Laboratory data

When SiC (ceramic, hot-pressed, average of commercial grades) is measured, the thermal conductivity is 70 W/(m K). Researchers measured TiN (Fm-3m, NaCl type) and found that its thermal conductivity is 28.9 W/(m K). Researchers measured Ar (solid, 20 K) and found that its thermal conductivity is 1.5 W/(m K). Researchers measured Pt (1273 K) and found that its thermal conductivity is 84 W/(m K). Researchers measured Ti3AlC2 (lattice part, 298 K) and found that its thermal conductivity is 19 W/(m K). When Ne (solid, 3 K) is measured, the thermal conductivity is 4.6 W/(m K). When NaCl (86.9 K) is measured, the thermal conductivity is 25.5 W/(m K). Researchers measured SiO2 (quartz, in the basal plane, 422 K) and found that its thermal conductivity is 4.2 W/(m K). When NaF (high purity, maximum of conductivity curve, 16.5 K) is measured, the thermal conductivity is 24000 W/(m K). When C (Fd-3m, diamond, type IIa, 200 K) is measured, the thermal conductivity is 4300 W/(m K). When Te (along c, 150 K) is measured, the thermal conductivity is 5.9 W/(m K). When Sn (298 K) is measured, the thermal conductivity is 62 W/(m K). When Yb2Zr2O7 (Fm-3m, ceramic, fluorite, corrected for 2-5% porosity, 873 K) is measured, the thermal conductivity is 1.63 W/(m K). When Sn (white, 298 K) is measured, the thermal conductivity is 66.6 W/(m K). When Ni (Fm-3m, fcc, 99.94% purity, 573 K) is measured, the thermal conductivity is 63.6 W/(m K). When W (273 to 373 K) is measured, the thermal conductivity is 188 W/(m K). Researchers measured TiNiSn0.95Sb0.05 (polycrystal, nanograined, ball-milled and shock compacted, 298 K) and found that its thermal conductivity is 4 W/(m K). When Te (in the basal plane, 150 K) is measured, the thermal conductivity is 3.3 W/(m K). When Al2SiO5 (kyanite, along b, 366 K) is measured, the thermal conductivity is 14.4 W/(m K). When SrTiO3 (ceramic) is measured, the thermal conductivity is 12 W/(m K).